Experimental results

## Cu2ZnSiSe4
Lab-measured results
density: 5.25 g/cm³

## NaI (Tl-activated)
Lab-measured results
density: 3.7 g/cm³

## Au (near STP)
Lab-measured results
density: 19.282 g/cm³

## Be(OH)2 (amorphous powder or crystals, 298 K)
Lab-measured results
density: 1.92 g/cm³

## SiO2 (amorphous, film, thermally grown)
Lab-measured results
density: 2.2 g/cm³

## Al2(SO4)(OH)4(H2O)5 (meta-aluminite, measured specific gravity)
Lab-measured results
density: 2.18 g/cm³

## Cu2BaSnS4 (trigonal, X-ray density from lattice parameters)
Lab-measured results
density: 4.582 g/cm³

## Ta (bcc, 298 K)
Lab-measured results
density: 16.67 g/cm³

## MgO (298 K)
Lab-measured results
density: 3.597 g/cm³

## TiNi (Ti-55 wt% Ni, nominally equiatomic)
Lab-measured results
density: 6.45 g/cm³

## CeCO3F (bastnaesite)
Lab-measured results
density: 5.02 g/cm³

## Ga2O3H2O (orthorhombic)
Lab-measured results
density: 5.2 g/cm³

## ZnSe (cubic, 300 K)
Lab-measured results
density: 5.264 g/cm³

## Ca (bcc, 773 K)
Lab-measured results
density: 1.483 g/cm³

## Al6Si2O13 (Pbam, mullite)
Lab-measured results
density: 3 g/cm³

## AuBr (tetragonal, 298 K)
Lab-measured results
density: 8.2 g/cm³

## Na2ZnGe2S6 (monoclinic, calculated from X-ray cell)
Lab-measured results
density: 2.988 g/cm³

## (NPBr2)3 (Pnma)
Lab-measured results
density: 3.18 g/cm³

## SiO2 (P42/mnm, stishovite, given as specific gravity)
Lab-measured results
density: 4.3 g/cm³

## Mg3Si2O5(OH)4 (orthochrysotile 2Orcl, calculated from X-ray cell)
Lab-measured results
density: 2.57 g/cm³

## Zn2PO4(OH) (P-1, tarbuttite)
Lab-measured results
density: 4.14 g/cm³

## ThSe2.5 (tetragonal)
Lab-measured results
density: 8.34 g/cm³

## TiOF2 (Pm-3m, cubic)
Lab-measured results
density: 3.09 g/cm³

## ReSi (P213, FeSi type (B20))
Lab-measured results
density: 13.1 g/cm³